Experimental results

Al2O3 (ceramic) | experimental | linear thermal expansion coefficient 8 10⁻⁶/K
NaBr (cubic) | experimental | linear thermal expansion coefficient 41.8 10⁻⁶/K